{"formula": "Al0.1CoCrFeNi (polycrystal, fcc, cold-rolled 50%, textured, along transverse direction)", "source": "measured", "Poisson's ratio": 0.3}
{"formula": "GeS4 (amorphous)", "source": "measured", "Poisson's ratio": 0.27}
{"formula": "Zn (P63/mmc, polycrystal, hcp)", "source": "measured", "Poisson's ratio": 0.257}
{"formula": "Se", "source": "measured", "Poisson's ratio": 0.27}
{"formula": "UO2 (Fm-3m, ceramic, CaF2 type)", "source": "measured", "Poisson's ratio": 0.325}
{"formula": "Nd3Ga5O12 (Ia-3d, garnet, Hill average of single-crystal elastic constants, 293 K)", "source": "measured", "Poisson's ratio": 0.286}
{"formula": "TiNiSn (polycrystal, half-Heusler)", "source": "measured", "Poisson's ratio": 0.271}
{"formula": "MgF2 (tetragonal)", "source": "measured", "Poisson's ratio": 0.271}
{"formula": "BaO (Fm-3m, rock salt, adiabatic, Hill average of single-crystal constants, 296 K)", "source": "measured", "Poisson's ratio": 0.287}
{"formula": "CaMgSi2O6 (diopside, isotropic mean value for mineral)", "source": "measured", "Poisson's ratio": 0.26}
{"formula": "Fe0.9729Co0.0271 (minor C, Si, Mn, 0.27% Ni impurities, 298 K)", "source": "measured", "Poisson's ratio": 0.24}
{"formula": "Be (P63/mmc, hcp)", "source": "measured", "Poisson's ratio": 0.04}
{"formula": "Sm", "source": "measured", "Poisson's ratio": 0.274}
{"formula": "CsPbCl3 (Pm-3m, cubic perovskite, isotropic Hill average from single-crystal elastic constants, 323 K)", "source": "measured", "Poisson's ratio": 0.373}
{"formula": "TiC", "source": "measured", "Poisson's ratio": 0.186}
{"formula": "Ni (hard temper, typical value, 293 K)", "source": "measured", "Poisson's ratio": 0.306}
{"formula": "Zn", "source": "measured", "Poisson's ratio": 0.28}
{"formula": "Pt (polycrystal, pure, cast, 291 K)", "source": "measured", "Poisson's ratio": 0.387}
{"formula": "Ge (Fd-3m, diamond, from stiffness constants, along [100])", "source": "measured", "Poisson's ratio": 0.28}
{"formula": "(Y2O3)0.03(ZrO2)0.97 (ceramic, sintered)", "source": "measured", "Poisson's ratio": 0.31}
{"formula": "Gd (α (hcp))", "source": "measured", "Poisson's ratio": 0.259}
{"formula": "SiC (F-43m, β)", "source": "measured", "Poisson's ratio": 0.18}
{"formula": "K (Im-3m, bcc)", "source": "measured", "Poisson's ratio": 0.35}
{"formula": "UO2 (polycrystal, cubic, isotropic average from single-crystal data, 293 K)", "source": "measured", "Poisson's ratio": 0.319}
{"formula": "Cu (>99.95% purity)", "source": "measured", "Poisson's ratio": 0.36}
{"formula": "SiC (ceramic, sintered ceramic of density 3.1 g/cm3)", "source": "measured", "Poisson's ratio": 0.16}
{"formula": "Ba (Im-3m, A2, 298 K)", "source": "measured", "Poisson's ratio": 0.28}
{"formula": "Si (from Voigt-averaged single-crystal elastic constants)", "source": "measured", "Poisson's ratio": 0.218}
{"formula": "SnS", "source": "measured", "Poisson's ratio": 0.37}
{"formula": "Rb (cubic, 298 K)", "source": "measured", "Poisson's ratio": 0.3811}
{"formula": "Cu (polycrystal, typical value, isotropic, 298 K)", "source": "measured", "Poisson's ratio": 0.33}
{"formula": "CeAl3", "source": "measured", "Poisson's ratio": 0.175}